Reported measurements

Experiment gives MgAg0.8Zn1.2 (Fd-3m, MgCu2 type (C15)) a unit cell of a = 7.46 Å.
Experiment gives Cu2.93Ba6Sn4.4S16 (cubic) a unit cell of a = 14.533 Å.
Experiments find that K2CrO4 (orthorhombic) has a unit cell of a = 7.662 Å, b = 5.919 Å, c = 10.391 Å.
Experiment gives LaAlO3 (Pm-3m, cubic perovskite) a unit cell of a = 3.791 Å.
Experiment gives Pt3Sc (Pm-3m, ordered Cu3Au type) a unit cell of a = 3.958 Å.
Experiment gives Li5Fe5Zn8Ge9O36 (spinel-like, cubic primitive) a unit cell of a = 8.275 Å.
Experiment gives Np (γ, bcc, phase stable from 577 to 637 C) a unit cell of a = 3.518 Å.
Experiment gives Rh12As7 (P63/m, Cr12P7 type) a unit cell of a = 9.315 Å, c = 3.659 Å.
Experiment gives Fe1.5Cr0.5O3 (R-3c, D5_1) a unit cell of a = 5.01 Å, c = 13.71 Å.
Experiments find that Lu2O3 (Ia-3, D5_3 (bixbyite type)) has a unit cell of a = 10.37 Å.
Experiment gives PrSi2 (I41/amd, ThSi2 type) a unit cell of a = 4.148 Å, c = 13.67 Å.
Experiments find that Ca5Hg3 (I4/mcm, Cr5B3 type) has a unit cell of a = 8.183 Å, c = 14.7 Å.